compound	defect level above the valence band (lab-measured) [meV]
GaN (film, wurtzite, acceptor, approximate, taking donor energy as 32 meV, for Mg)	255
GaAs (acceptor, for Si)	35.2
GaAs (acceptor, 1S ground state, for Cd)	34.7
CdTe (hole trap, Cl-compensated semi-insulating, for Cd vacancy-Cl on Te site complex)	140
GaAs (acceptor, for Si, 5 K)	34.5
InAs (acceptor, on As site, for Ge)	14
Ge (acceptor, neutral, substitutional, for B)	10.47
CdTe (substitutional acceptor, for Cu)	147
ZnSe (acceptor, Zn site, for Na)	124
Si (acceptor, substitutional, for Tl)	260
GaN (acceptor, Ga site, from luminescence spectral position, for Mg)	250
Ge (double acceptor, neutral, substitutional, for Cd)	54.61
GaAs (film, acceptor, for Be)	29
GaAs (shallow acceptor ground state, low temperature, for C)	26.9
GaP (for Ni)	920
ZnSe (acceptor, ground state, for Li)	114